By experiment, one obtains for Mn (273 to 373 K) a heat capacity of 27.6 J/(mol K). Measurements on TaN (298.15 K) yield a heat capacity of 42.09 J/(mol K). By experiment, one obtains for HgS (300 K) a heat capacity of 50.25 J/(mol K). By experiment, one obtains for KH2PO4 (tetragonal, 298 K) a heat capacity of 120 J/(mol K). Measurements on PbO (298 K) yield a heat capacity of 46.8 J/(mol K). Measurements on SrS yield a heat capacity of 49 J/(mol K). Measurements on CdI2 (α) yield a heat capacity of 80 J/(mol K). By experiment, one obtains for LaNi2 (298.15 K) a heat capacity of 77.06 J/(mol K). Measurements on Na2SO3 (298 K) yield a heat capacity of 120.1 J/(mol K). Measurements on ZrMo2O8 (cubic, 298.15 K) yield a heat capacity of 210.06 J/(mol K). By experiment, one obtains for U (α, 298 K) a heat capacity of 27.658 J/(mol K). By experiment, one obtains for ZrC (Fm-3m, B1) a heat capacity of 37.8 J/(mol K). Measurements on Cu (half-hard temper) yield a heat capacity of 24.5 J/(mol K). By experiment, one obtains for Au (273 K) a heat capacity of 24.9 J/(mol K). By experiment, one obtains for PbBr2 (298 K) a heat capacity of 80.53 J/(mol K). Measurements on PuF4 (242Pu isotope, 298.15 K) yield a heat capacity of 116.19 J/(mol K). Measurements on CaSO4(H2O)0.5 (α, 298 K) yield a heat capacity of 117.98 J/(mol K). By experiment, one obtains for SbI3 (298.15 K) a heat capacity of 98.1 J/(mol K). Measurements on P (red, 298.15 K) yield a heat capacity of 21.19 J/(mol K). By experiment, one obtains for P (black, 298 K) a heat capacity of 21.7 J/(mol K). By experiment, one obtains for FeMoO4 (298 K) a heat capacity of 118.5 J/(mol K). By experiment, one obtains for Tl (298 K) a heat capacity of 26.51 J/(mol K). By experiment, one obtains for Rh (mean over 0-100 C, 273 to 373 K) a heat capacity of 24.7 J/(mol K). Measurements on Cu (Fm-3m, fcc, 99.95% pure, 293 K) yield a heat capacity of 24.5 J/(mol K). By experiment, one obtains for Nd2O3 (298 K) a heat capacity of 111.3 J/(mol K). Measurements on Al (rounded mean value near room temperature, 298 K) yield a heat capacity of 25.1 J/(mol K). Measurements on Pb (Fm-3m, fcc, 273 K) yield a heat capacity of 26.1 J/(mol K). By experiment, one obtains for Na2SO3 (298 K) a heat capacity of 120.3 J/(mol K). By experiment, one obtains for PbF2 (cubic) a heat capacity of 74.28 J/(mol K). Measurements on Lu (corrected for impurities, 298.15 K) yield a heat capacity of 26.85 J/(mol K). Measurements on Mo (at STP) yield a heat capacity of 24.1 J/(mol K). Measurements on B (mean over 0 to 100 C, 273 to 373 K) yield a heat capacity of 11.4 J/(mol K).